## In2S3 (film, undoped, direct, 300 nm thick, Tauc plot)
Lab-measured results
optical gap: 2.7 eV

## CuCo2O4 (film, spinel, direct allowed Tauc plot; lower of two absorption edges, UV-visible absorption)
Lab-measured results
optical gap: 1.4 eV

## Si (amorphous, hydrogenated, a-Si:H, Tauc plot)
Lab-measured results
optical gap: 1.8 eV

## ZnO (film, oxygen-deficient ZnOx, sprayed, hydrogen treated)
Lab-measured results
optical gap: 3.3 eV

## Si (amorphous, film, hydrogenated a-Si:H, p-type boron-doped, 1.0% dopant gas, Tauc extrapolation)
Lab-measured results
optical gap: 1.8 eV

## TiO2 (Pbca, brookite, direct)
Lab-measured results
optical gap: 3.4 eV

## SiC (F-43m, 3C, indirect exciton gap, free-exciton binding energy not added, photoluminescence, 2 to 4 K)
Lab-measured results
optical gap: 2.4 eV

## LiF (optical, 300 K)
Lab-measured results
optical gap: 12.0 eV